Laboratory data

[experimental] K2Bi3(PO4)3O (Pnma subcell; ordered cell has doubled c, 295 K): unit cell = a = 13.139 Å, b = 10.413 Å, c = 9.239 Å
[experimental] Tl4SnTe3 (tetragonal): unit cell = a = 8.819 Å
[experimental] Pb3Bi2S6 (lillianite, orthorhombic, natural mineral): unit cell = c = 4.122 Å
[experimental] Bi2TeSe2 (R-3m, tetradymite type): unit cell = a = 4.218 Å, c = 29.24 Å
[experimental] Pb3P2S8 (cubic): unit cell = a = 10.939 Å
[experimental] Cu10.4Bi12.6S24 (cuprobismutite): unit cell = a = 17.52 Å, b = 3.93 Å, c = 15.26 Å
[experimental] MgFe2O4 (ceramic): unit cell = a = 8.352 Å
[experimental] As2O3 (claudetite, monoclinic): unit cell = a = 5.339 Å, b = 12.984 Å, c = 4.54 Å